Experimental results

Sm2Co3Ge5 (Lu2Co3Si5 type) | measured | unit cell a = 9.72 Å, b = 11.93 Å, c = 5.77 Å
LiAlSi2O6(H2O) (bikitaite, monoclinic angle is gamma) | measured | unit cell a = 7.6 Å, b = 8.6 Å, c = 5 Å
HgIn2Se4 (tetragonal) | measured | unit cell a = 5.75 Å
Pt2HgSe3 (P-3m1, powder, jacutingaite) | measured | unit cell a = 7.35 Å, c = 5.3 Å
LaB4 (tetragonal) | measured | unit cell a = 7.32 Å, c = 4.18 Å
Ca5(PO4)3Cl (chlorapatite, natural mineral, minor OH and F) | measured | unit cell a = 9.61 Å, c = 6.79 Å
(NH4)2SO4 (mascagnite, Pmcn setting) | measured | unit cell a = 5.97 Å, b = 10.6 Å, c = 7.76 Å
Zn1.6Cd0.4SnO4 (Fd-3m, spinel) | measured | unit cell a = 8.76 Å
Pb2Sr2Y0.75Ca0.25Cu3O8 (P4/mmm) | measured | unit cell a = 3.81 Å, c = 15.76 Å
CuCl (ZnS type) | measured | unit cell a = 5.42 Å
Ce2Mn8.5Al8.5 | measured | unit cell a = 9.01 Å, c = 13.09 Å
Cr2B3 | measured | unit cell a = 3.03 Å, b = 18.11 Å, c = 2.95 Å
Er6MnGe2S14 (hexagonal) | measured | unit cell a = 9.7 Å
La3SnFe0.61Se7 (hexagonal) | measured | unit cell a = 10.68 Å, c = 6.3 Å
Zn3BPO7 (β, hexagonal) | measured | unit cell a = 8.44 Å
Bi4O4S3 | measured | unit cell a = 3.96 Å, c = 41.24 Å
PrNi4B (298 K) | measured | unit cell a = 5.07 Å, c = 6.97 Å
YbGeSe3 (triclinic) | measured | unit cell a = 8.34 Å, b = 8.54 Å, c = 11.68 Å
La2Hf2O7 (Fd-3m, powder, pyrochlore, calcined at 1400 °C) | measured | unit cell a = 10.75 Å
SmH3 (hcp) | measured | unit cell a = 3.77 Å, c = 6.77 Å
YRh1.1Sn3.6 (tetragonal, approximate composition) | measured | unit cell a = 13.77 Å, c = 9.71 Å
Rb (Im-3m, bcc) | measured | unit cell a = 5.59 Å
Mg3P2 (Ia-3, anti-Mn2O3 type) | measured | unit cell a = 12.03 Å
IrO2 (P42/mnm, rutile) | measured | unit cell a = 4.49 Å, c = 3.14 Å